Measured properties

Experiment gives FeS2 (marcasite, given as specific gravity) a density of 4.9 g/cm³.
Experiments find that RhBi3 (powder, annealed at 250 C, 293 K) has a density of 11 g/cm³.
Experiments find that ZrB2 (ceramic, listed as bulk density) has a density of 6.1 g/cm³.
Experiment gives Na1.87Mg1.18Si4.94O12 (majorite garnet, 298 K) a density of 3.6 g/cm³.
Experiment gives Co2Y3 (Pnnm, X-ray density) a density of 5.6 g/cm³.
Experiments find that NiS (millerite) has a density of 5.3 g/cm³.
Experiment gives Co2SnO4 (cubic) a density of 6.3 g/cm³.
Experiments find that HgI2 (P42/nmc, tetragonal) has a density of 6.3 g/cm³.